Values from experiment

Pb (from measured elastic properties) by measurement -> transverse speed of sound 700 m/s
SN (slower transverse mode, along [010]) by measurement -> transverse speed of sound 1200 m/s